{"formula": "NaF (solid at melting point, 1268 K)", "source": "measured", "thermal conductivity [W/(m K)]": 4.35}
{"formula": "Pb (80 K)", "source": "measured", "thermal conductivity [W/(m K)]": 36.98}
{"formula": "Pt (total, at twice the Debye temperature)", "source": "measured", "thermal conductivity [W/(m K)]": 73}
{"formula": "MgO (ceramic, 373 K)", "source": "measured", "thermal conductivity [W/(m K)]": 39}